Values from experiment

Pt0.899Ir0.101 was studied experimentally, and its melting point equals 1788 °C.

As measured, Ga2S3 (monoclinic) is found to have a melting point of 1090 °C.

Ag (freezing point in inert atmosphere) was studied experimentally, and its melting point equals 962 °C.

LaCl3 (hexagonal) was studied experimentally, and its melting point equals 862 °C.

As measured, TlCl is found to have a melting point of 431 °C.

As measured, TeI4 (in sealed tube) is found to have a melting point of 280 °C.

Mg2Si (Fm-3m, antifluorite) was studied experimentally, and its melting point equals 1090 °C.

As measured, Pb (commercially pure) is found to have a melting point of 327 °C.